Reported measurements

Measurements on NaF (293 K) yield a density of 2.79 g/cm³.